Lu5Pd4Ge8 (P21/m, Tm5Pd4Ge8 type, Ge-Ge dumbbells, for Ge-Ge) by measurement -> bond length 2.49 Å
TiO2 (Pbca, brookite, average of the six Ti-O bonds, for Ti-O, 298 K) by measurement -> bond length 1.96 Å
MgSiO3 (perovskite, mean of eight, for Mg-O) by measurement -> bond length 2.203 Å
Fe1.68Mo6S8 (P-1, triclinic, mean intracluster distance, for Mo-Mo) by measurement -> bond length 2.68 Å
KH2AlF6(H2O)2 (Pa-3, for K-F) by measurement -> bond length 2.724 Å
LiF (for Li-F) by measurement -> bond length 2.02 Å
K2WO4 (monoclinic, for W-O) by measurement -> bond length 1.79 Å
Ac (for Ac-Ac, 298 K) by measurement -> bond length 3.76 Å
Ca3SiO5 (alite, mean of distances under 3 A, for Ca-O) by measurement -> bond length 2.43 Å
Gd2Cl3N (shared edges of Gd4N tetrahedra, shortest Gd-Gd, for Gd-Gd) by measurement -> bond length 3.35 Å
CdS (tetrahedrally coordinated structure, for Cd-S) by measurement -> bond length 2.52 Å
BP (F-43m, zincblende, for B-P) by measurement -> bond length 1.96 Å
YbAgPb (hP9-YbAgPb type, between adjacent puckered layers, for Pb-Pb) by measurement -> bond length 3.354 Å
Cr2Te3 (P-31c, trigonal Cr2S3 type, Cr(2) site, shortest Cr-Te, for Cr-Te, 300 K) by measurement -> bond length 2.7 Å
SnS (shortest bond of six, for Sn-S) by measurement -> bond length 2.62 Å
Li0.25Sm0.75Mg0.25Ti0.75O3 (Pnma, ceramic, orthorhombic perovskite, shortest, site shared by Mg and Ti, for Ti-O) by measurement -> bond length 1.962 Å
CdSe (tetrahedrally coordinated structure, for Cd-Se) by measurement -> bond length 2.62 Å
MnZn2(OH)2SiO4 (hodgkinsonite, to non-hydroxyl O, octahedral Mn, for Mn-O) by measurement -> bond length 2.25 Å
Mn2O7 (bridging Mn-O bonds, for Mn-O) by measurement -> bond length 1.77 Å
NdFeO3 (Pnma, shortest of three Fe-O distances, for Fe-O) by measurement -> bond length 2.004 Å
InGaZnO4 (powder, for In-O) by measurement -> bond length 2.18 Å
Na8(AlGeO4)6(BH4)2 (P-43n, powder, sodalite, for Al-O) by measurement -> bond length 1.749 Å
Lu3Al5O12 (Al(1) site, for Al-O) by measurement -> bond length 1.939 Å
Gd (P63/mmc, A3 (hcp), for Gd-Gd, 298 K) by measurement -> bond length 3.575 Å
NaCa2Al5Si5O20(H2O)6 (Pnna, thomsonite, mean over tetrahedron, Si3 site, for Si-O) by measurement -> bond length 1.619 Å
Ba2BiInS5 (Cmc21, for Bi-S, 293 K) by measurement -> bond length 2.582 Å
(PNCl2)4 (P42/n, metastable tetragonal, Cl1 site, for P-Cl) by measurement -> bond length 1.985 Å
WSBr4 (P21/c, shortest of several W-Br distances, for W-Br) by measurement -> bond length 2.42 Å
MgNi2 (P63/mmc, MgNi2 type, for Mg-Mg) by measurement -> bond length 2.95 Å
Bi2O3 (γ, shortest bond at octahedral 24f site, for Bi-O) by measurement -> bond length 2.13 Å
P (P-1, fibrous red (type IV), bridging bond linking parallel tubes, for P-P) by measurement -> bond length 2.22 Å
LaCo(BO2)5 (mean in BO4 tetrahedra, for B-O) by measurement -> bond length 1.5 Å